Measurements on Po (film, low-temperature phase, small Ca and Al impurities, 273 K) yield a resistivity of 42 μΩ cm.
By experiment, one obtains for Os (P63/mmc, hcp, 298 K) a resistivity of 8.33 μΩ cm.
Measurements on Cu0.977Re0.023 (film, sputtered film, 150 nm thick, after annealing at 350 C) yield a resistivity of 5.89 μΩ cm.
By experiment, one obtains for Pb (99.73+% purity, 293 K) a resistivity of 20.648 μΩ cm.
Measurements on Cu0.938Pd0.062 (90 wt% Cu, 350 K) yield a resistivity of 7.41 μΩ cm.
By experiment, one obtains for U (polycrystal, residual resistivity subtracted, 150 K) a resistivity of 16 μΩ cm.
By experiment, one obtains for Sc (P63/mmc, hcp, α, along c, 300 K) a resistivity of 26.88 μΩ cm.
By experiment, one obtains for Pt0.909Rh0.091 (293 K) a resistivity of 17 μΩ cm.